Experimental results

TiFe (α, dilute deuterium limit, for D, 400 to 670 K) was studied experimentally, and its activation energy of diffusion equals 512 meV.

As measured, Mg2NiH4 (β', for H, 530 to 688 K) is found to have an activation energy of diffusion of 158 meV.

As measured, LaNi5H6.6 (β, for H, 230 to 280 K) is found to have an activation energy of diffusion of 230 meV.

TiCr1.8H0.55 (Fd-3m, C15, for H, 190 to 280 K) was studied experimentally, and its activation energy of diffusion equals 190 meV.

As measured, Nb (Im-3m, bcc, above 270 K, for H) is found to have an activation energy of diffusion of 106 meV.

As measured, Mg2NiH4 (β, for H, 300 to 430 K) is found to have an activation energy of diffusion of 350 meV.

PdH0.71 (β, fcc, above 250 K, for H) was studied experimentally, and its activation energy of diffusion equals 210 meV.

TiFeH1.03 (β, for H, 633 to 759 K) was studied experimentally, and its activation energy of diffusion equals 500 meV.

NaV2O4 (from hopping rate, assuming Na rather than muons move, for Na, 250 to 500 K) was studied experimentally, and its activation energy of diffusion equals 225 meV.

TiFeH (for H) was studied experimentally, and its activation energy of diffusion equals 500 meV.

Nb (Im-3m, bcc, dilute H, below 250 K, for H) was studied experimentally, and its activation energy of diffusion equals 68 meV.

As measured, LaNi5.3H6 (β, for H, 150 to 220 K) is found to have an activation energy of diffusion of 220 meV.